Laboratory data

compound, source, refractive index
"Bi3.75Nd0.25Ti3O12 (film, at 532 nm)", measured, 2.01
"Mg3(PO4)2 (P21/c, at 589 nm, farringtonite, natural mineral, greatest principal value)", measured, 1.559
"Fe3(AsO4)2(H2O)8 (at 589 nm, greatest principal value)", measured, 1.702
"ZnS (at 800 nm, cubic (-43m))", measured, 2.315
"Ba(OH)2(H2O)8 (at 589 nm, greatest principal value)", measured, 1.502
"BaO (at 589 nm, made by fusion)", measured, 1.98
"K2CrO4 (at 589 nm, tarapacaite, greatest principal value)", measured, 1.731
"CaSO4(H2O)2 (gypsum, single tabulated value)", measured, 1.523
GeO2 (amorphous), measured, 1.6
"Al2O3 (amorphous, at 12.4 nm)", measured, 0.966
K2CrO4 (at 589 nm), measured, 1.74
"Ca10(PO4)6(OH)2 (at 589 nm, monoclinic hydroxyapatite, converted from chlorapatite in steam, 0.4 wt% residual Cl, twinned, along c)", measured, 1.6445
"CdS (at 589 nm, hexagonal, along c, 298 K)", measured, 2.525
"LiI(H2O)3 (at 589 nm, in the basal plane)", measured, 1.655
"SiO2 (amorphous, at 3500 nm, fused quartz, 297 K)", measured, 1.406
"NaBr (at 2000 nm, cubic)", measured, 1.616